Experimental results

[experimental] Fe3O4 (polycrystal, magnetite, 298 K): thermal conductivity = 5.3 W/(m K)
[experimental] Al (100 K): thermal conductivity = 301 W/(m K)
[experimental] In (298 K): thermal conductivity = 80 W/(m K)
[experimental] Al (Fm-3m, fcc, 99.99% min purity, 298 K): thermal conductivity = 234 W/(m K)
[experimental] InP (300 K): thermal conductivity = 80 W/(m K)
[experimental] Te (298 K): thermal conductivity = 2.3 W/(m K)
[experimental] C (monolayer, graphene, suspended, exfoliated, in the basal plane, 500 K): thermal conductivity = 710 W/(m K)
[experimental] SiO2 (amorphous, transparent fused silica, 293 K): thermal conductivity = 1.4 W/(m K)
[experimental] SiO2 (amorphous, fused quartz, opaque, density 2.07-2.12 g/cm3): thermal conductivity = 1.5 W/(m K)
[experimental] Cu0.7Zn0.3 (80 K): thermal conductivity = 65 W/(m K)
[experimental] Cu (673 K): thermal conductivity = 366 W/(m K)
[experimental] Y3Al5O12 (ceramic, 1.1% Nd-doped, transparent ceramic, 873 K): thermal conductivity = 4.6 W/(m K)
[experimental] Al2O3 (R-3c, ruby, Cr3+-doped laser crystal, along c): thermal conductivity = 35 W/(m K)
[experimental] Y2O3 (ceramic, 0.5-4% porosity, 800 K): thermal conductivity = 3 W/(m K)
[experimental] Ni3Al (lattice part, derived from measured conductivity and resistivity of 24 and 25 at.% Al samples, 300 K): thermal conductivity = 7.5 W/(m K)
[experimental] Cu0.902Zn0.098 (α (fcc), 90-10 brass by weight, 293 K): thermal conductivity = 190 W/(m K)